The band gap is 0 eV for HfOs2 and 5.8 eV for HfO2.